{"formula": "Na0.84Ca0.16Al1.16Si2.84O8 (plagioclase, displacement along [100], along [010])", "source": "lab-measured", "transverse speed of sound [km/s]": 3.7}
{"formula": "Pt", "source": "lab-measured", "transverse speed of sound [km/s]": 1.8}
{"formula": "Mg2SiO4 (Pnma, forsterite (olivine))", "source": "lab-measured", "transverse speed of sound [km/s]": 5}
{"formula": "Al2SiO5 (andalusite, Voigt average from single-crystal constants)", "source": "lab-measured", "transverse speed of sound [km/s]": 5.7}
{"formula": "Na2Al2Si3O10(H2O)2 (natrolite, quasi-transverse, displacement in the (010) plane, along [101])", "source": "lab-measured", "transverse speed of sound [km/s]": 3.9}
{"formula": "Na0.76Ca0.24Al1.24Si2.76O8 (plagioclase, displacement along [100], along [010])", "source": "lab-measured", "transverse speed of sound [km/s]": 3.6}
{"formula": "Zn (298 K)", "source": "lab-measured", "transverse speed of sound [km/s]": 2.4}
{"formula": "ZnS (along [111], 300 K)", "source": "lab-measured", "transverse speed of sound [km/s]": 2.6}